Reported measurements

Experiments find that Fe (commercial iron, 0.2 wt% impurity) has a density of 7.9 g/cm³.

Experiment gives BaPrSn2S6 (orthorhombic, calculated from X-ray cell) a density of 4.9 g/cm³.

Experiment gives KCl (sylvite) a density of 2 g/cm³.

Experiments find that K2MnF6 (Fm-3m, cubic, K2PtCl6 type) has a density of 2.9 g/cm³.

Experiment gives Mg3(PO4)2(H2O)8 a density of 2.2 g/cm³.

Experiment gives Pr (P63/mmc, α, dhcp, 293 K) a density of 6.8 g/cm³.

Experiments find that Cs2NaYBr6 (Ce-doped) has a density of 3.9 g/cm³.

Experiment gives Ca3.52Na0.48Al5.64Si6.36O24(CO3)0.88Cl0.12 (scapolite) a density of 2.7 g/cm³.